Measured properties

compound	Young's modulus (lab-measured) [GPa]
Si ((100) wafer, 385 um thick, along [100])	129.35
Al2O3 (ceramic, unreinforced matrix, 100% dense)	390
Si3N4 (ceramic, bearing-grade ceramic, sample A, bulk density 3.231 g/cm3)	304.6
C (Fd-3m, diamond)	1100
Zr (P63/mmc, hcp)	94
C60 (3D-polymerized fullerite, ultrahard, quenched after synthesis at 13 GPa and 1670 K)	450
BaTiO3 (ceramic)	115
SiC (ceramic, commercial sintered ceramic, density 3.1 g/cm3)	410
Ta (300 K)	185.3
Pt (cubic, 298 K)	176.23
Au (commercially pure, 298 K)	77
Ta2O5 (film, formed by oxidising Ta2N film in air at 600 C, outer layer slightly oxygen deficient, on sapphire)	160
B4C (reinforcement filament or whisker)	448
TeO2 (tetragonal, computed from single-crystal elastic constants, along [110])	117.6
Be (293 K)	284
ZnSe (Irtran 4 material)	71
Ni60Nb40 (amorphous)	125
NiTi (austenite)	83
SiC	344
Mg (hexagonal)	45.15
Al2O3 (film, film density 3136 kg/m3)	170.1
SiC (CVD, 1670 K)	270
Al72Pd19.5Mn8.5 (quasicrystal)	181
Ni (polycrystal, commercially pure nickel, grade Ni200, 299 K)	205